Values from experiment

As measured, SnS (α, herzenbergite, orthorhombic, nanoplates 3-60 nm thick, micrometres wide) is found to have a unit cell of a = 4.33 Å, b = 11.19 Å, c = 3.98 Å.
As measured, CrSe (P63/mmc, B8_1) is found to have a unit cell of a = 3.699 Å, c = 6.072 Å.
NbO0.05F2.9 (Pm-3m, cubic ReO3 structure, oxygen content approximate) was studied experimentally, and its unit cell equals a = 3.89 Å.
ZrSm2S5 (orthorhombic) was studied experimentally, and its unit cell equals a = 11.491 Å, b = 7.285 Å, c = 7.909 Å.
As measured, Na3UF7 (I4/mmm, tetragonal) is found to have a unit cell of a = 5.448 Å, c = 10.896 Å.
As measured, Nb0.755Sn0.245 (Pm-3n, A15, 10 K) is found to have a unit cell of a = 5.281 Å.
ZnGeO3 (R-3, ilmenite type, high-pressure phase) was studied experimentally, and its unit cell equals a = 4.957 Å, c = 13.86 Å.
Li2Si2O5 (orthorhombic) was studied experimentally, and its unit cell equals a = 5.82 Å, c = 4.79 Å.